Measured properties

According to lab measurements, LiF (adiabatic) has a bulk modulus of 72.3 GPa. In the laboratory, NaCl (6-coordinated) shows a bulk modulus of 23.8 GPa. According to lab measurements, Cu (298 K) has a bulk modulus of 136.31 GPa. In the laboratory, SiO2 (P42/mnm, stishovite, isothermal, fitted with K' = 1.7) shows a bulk modulus of 313 GPa. According to lab measurements, Al has a bulk modulus of 73.12 GPa. In the laboratory, SiO2 (P42/mnm, stishovite, isothermal, K' fixed at 4) shows a bulk modulus of 300.6 GPa. In the laboratory, GaN (hexagonal, Voigt average of measured single-crystal stiffnesses) shows a bulk modulus of 193 GPa. In the laboratory, RbMnF3 (Pm-3m, perovskite (cubic), adiabatic, 295 K) shows a bulk modulus of 67.23 GPa. According to lab measurements, NaI (polycrystal, cubic, 293 K) has a bulk modulus of 15 GPa. According to lab measurements, Ca3Al2(SiO4)3 (Ia-3d, grossular garnet, adiabatic, 1300 K) has a bulk modulus of 152.6 GPa. According to lab measurements, Pd (cubic, from single-crystal elastic constants, 280 K) has a bulk modulus of 192.3 GPa. In the laboratory, GaN shows a bulk modulus of 180 GPa. According to lab measurements, NaI (Fm-3m, NaCl structure) has a bulk modulus of 14.87 GPa. In the laboratory, GaAs (6-coordinate, high-pressure phase) shows a bulk modulus of 57 GPa. According to lab measurements, KCl0.618Br0.382 (adiabatic, 523 K) has a bulk modulus of 15.28 GPa. In the laboratory, B (β, fit to 10 GPa) shows a bulk modulus of 185 GPa. In the laboratory, Cu shows a bulk modulus of 130 GPa. In the laboratory, Li (isothermal) shows a bulk modulus of 13.2 GPa. According to lab measurements, KGa(SO4)2(H2O)12 (alum, from single-crystal elastic constants, 298 K) has a bulk modulus of 14.5 GPa. In the laboratory, FeSe2 (Pnnm, marcasite type (ferroselite), third-order Birch-Murnaghan fit, pressure derivative fixed at 4.6, 298 K) shows a bulk modulus of 114.1 GPa. In the laboratory, Ge (isotropic aggregate from single-crystal elastic constants) shows a bulk modulus of 76 GPa. According to lab measurements, FeAl2O4 (Fd-3m, spinel, adiabatic, 298 K) has a bulk modulus of 210.3 GPa. In the laboratory, K (isothermal, 240 K) shows a bulk modulus of 3.19 GPa. According to lab measurements, KBr (Fm-3m, rock salt, isothermal, from single-crystal constants, 300 K) has a bulk modulus of 14.32 GPa.